Experimental results

- V2O5 (indirect allowed transition, ellipsometry): optical gap (measured) 2.0 eV
- CdS (film, cubic, direct, annealed in H2 at 300 C, Tauc plot from transmittance, 300 K): optical gap (measured) 2.34 eV
- La0.15Y1.85O3 (powder, cubic yttria, from absorption onset at 225 nm, as-synthesised nanocrystalline powder, UV-visible absorption edge): optical gap (measured) 5.55 eV
- ZnO (P63mc, film, wurtzite, direct, spin-coated film on sapphire, Tauc plot): optical gap (measured) 3.26 eV
- YBa2Cu3O6 (charge-transfer gap, approximate, in the basal plane): optical gap (measured) 1.7 eV
- YCuOSe (direct, from absorption edge, diffuse reflection, 298 K): optical gap (measured) 2.58 eV
- La0.88Ce0.12MnO3 (Pnma, orthorhombic perovskite, direct, UV-Visible absorption): optical gap (measured) 2.11 eV
- SiC (R3m, 15R, indirect exciton energy gap, below the band gap by the exciton binding energy, 6 K): optical gap (measured) 2.99 eV
- Se80Te15Bi5 (amorphous, film, Tauc extrapolation): optical gap (measured) 1.24 eV
- YTaO4 (undoped, absorption and luminescence spectra): optical gap (measured) 5.1 eV
- C (amorphous, film, tetrahedral amorphous carbon, deposited without added hydrogen, 82% sp3): optical gap (measured) 1.9 eV
- Li2Co(WO4)2 (P-1, powder): optical gap (measured) 2.96 eV
- Ba0.7Sr0.3TiO3 (film, direct allowed, annealed at 750 C, on SiO2/Si, Tauc plot): optical gap (measured) 3.98 eV
- Pd3(PS4)2 (P-3m1, approximate value): optical gap (measured) 2.2 eV
- Si (amorphous, hydrogenated (a-Si:H)): optical gap (measured) 1.8 eV
- La2NiO4 (charge-transfer gap, approximate): optical gap (measured) 4.0 eV
- CuGe2P3 (F-43m, powder, E1, F-43m, diffuse reflection, 300 K): optical gap (measured) 0.9 eV
- PbTe (film, epitaxial (111) film on CaF2/Si(111), before anodizing, transmission spectra): optical gap (measured) 0.31 eV
- Si (amorphous, film, hydrogenated a-Si:H, approximate): optical gap (measured) 1.9 eV
- Li2Co(WO4)2 (P-1, powder, UV-visible spectroscopy): optical gap (measured) 2.69 eV
- ZnO (film, direct, 1% Al-doped, grown in O2, vacuum annealed, Tauc plot): optical gap (measured) 3.31 eV
- Cu6.35P1.12S4.57I0.95 (film, absorption edge position at absorption coefficient 5e4 cm-1, extrapolated to 0 K from 77-300 K data, optical transmission, 0 K): optical gap (measured) 2.56 eV
- YCuOSe (powder, tetragonal, direct, diffuse reflection): optical gap (measured) 2.58 eV
- TiO2 (I41/amd, film, anatase, doped with 3.07 at% Ta, annealed at 400 °C): optical gap (measured) 3.08 eV
- CdS (intrinsic absorption edge, 298 K): optical gap (measured) 2.41 eV
- As2Te3 (amorphous, Tauc extrapolation, optical absorption, 298 K): optical gap (measured) 0.82 eV
- Mg0.05Zn0.95O (P63mc, film, wurtzite, c-axis oriented on amorphous substrate, UV-VIS spectroscopy): optical gap (measured) 3.43 eV
- B2O3 (amorphous, UV absorption edge): optical gap (measured) 7.2 eV
- Bi2S3 (orthorhombic, stibnite type, direct, approximate): optical gap (measured) 1.3 eV
- Ga2Te3 (α, 300 K): optical gap (measured) 1.35 eV
- SnO2 (undoped photocatalyst sample): optical gap (measured) 3.31 eV
- Si0.8H0.2 (amorphous, film, a-Si:H, 20 at.% H, reactively sputtered): optical gap (measured) 1.92 eV